Laboratory data

TiO (Fm-3m, sodium chloride, representative literature value, for Ti) was studied experimentally, and its activation energy of diffusion equals 270 kJ/mol. As measured, CrMnFeCoNi (fcc, tracer diffusion, for Cr) is found to have an activation energy of diffusion of 313 kJ/mol. As measured, TiO2 (P42/mnm, rutile, 3He, implanted, for He, along a) is found to have an activation energy of diffusion of 126 kJ/mol. Pr (for Ag, 1070 to 1190 K) was studied experimentally, and its activation energy of diffusion equals 90 kJ/mol. Al (polycrystal, for Fe, 793 to 930 K) was studied experimentally, and its activation energy of diffusion equals 183 kJ/mol. As measured, Au (for Ni, 700 to 950 K) is found to have an activation energy of diffusion of 176 kJ/mol. As measured, U0.11Zr0.89 (polycrystal, for U, 1173 to 1338 K) is found to have an activation energy of diffusion of 142 kJ/mol. C (Fd-3m, diamond, 3He, industrial diamond, for He) was studied experimentally, and its activation energy of diffusion equals 150 kJ/mol.